Reported measurements

[experimental] NpPd3 (Pm-3m, AuCu3 type, for Np): ordered moment = 2 μB
[experimental] MnBi (P63/mmc, low-temperature phase, NiAs type, for Mn, 298 K): ordered moment = 3.5 μB
[experimental] NiS2 (composite of two coexisting orderings, below weak-ferromagnetic Curie point, non-unique structure model, for Ni): ordered moment = 1.2 μB
[experimental] Fe3Si (DO3, (A,C) site, for Fe): ordered moment = 1.4 μB
[experimental] Y2Fe14B (P42/mnm, 16k2 site, for Fe, 20 K): ordered moment = 2.6 μB
[experimental] Pd2MnIn (disordered, for Mn): ordered moment = 4.3 μB
[experimental] La0.6Sr0.4FeO2.920 (powder, quenched from 1100 C, for Fe, 298 K): ordered moment = 2.7 μB
[experimental] ErOs2Si2 (for Er): ordered moment = 8.2 μB
[experimental] NdCo2Ge2 (for Nd): ordered moment = 3.2 μB
[experimental] Mn0.74Cu0.26 (γ (tetragonal, fct), for Mn, 4.2 K): ordered moment = 0.34 μB
[experimental] Sr2Fe0.97V0.03MoO6 (I4/m, powder, tetragonal double perovskite, Fe site with antisite Mo, moments refined along [110], for Fe, 300 K): ordered moment = 2.2 μB
[experimental] ErSb (NaCl type, low temperature, for Er): ordered moment = 7 μB
[experimental] U0.85Th0.15Sb (antiferromagnetic state, for U): ordered moment = 2.8 μB
[experimental] Mn3Rh0.5Pt0.5 (for Mn, 77 K): ordered moment = 3.5 μB
[experimental] Mn0.25TaS2 (for Mn, 4.2 K): ordered moment = 4.2 μB
[experimental] Y2Fe14B (P42/mnm, 4c site, for Fe, 4.2 K): ordered moment = 2.2 μB